Li₂HgGeSe₄
Gap: 2.27 eV

CdIn₂Se₄ (α)
Gap: 1.51 eV